Reported measurements

| composition | refractive index, experimental |
|---|---|
| Cu2(UO2)3(OH)10(H2O)5 (at 589 nm, roubaultite, middle principal value) | 1.8 |